formula	Néel temperature (measured) [K]
MnAu3	145
(Fe0.89Rh0.11)2O3 (R-3c, corundum)	823